Laboratory data

Measurements on PrAs (Fm-3m, NaCl structure) yield a unit cell of a = 6.03 Å.